- Os: electron–phonon coupling constant (measured) 0.44
- Nb3Sn (Pm-3n, A15): electron–phonon coupling constant (measured) 1.7
- V3Si (Pm-3n, A15): electron–phonon coupling constant (measured) 1.3
- NbC0.845 (Fm-3m, B1, disordered, McMillan): electron–phonon coupling constant (measured) 0.52